Laboratory data

compound, source, cohesive energy [kcal/mol]
"U (orthorhombic C, atomization enthalpy at 298 K, 298 K)", experimental, 125
"Ir (heat of sublimation to free atoms, 298 K)", experimental, 165
"Rb (heat of atomization at 300 K, 300 K)", experimental, 20
Ni (heat of atomisation), experimental, 103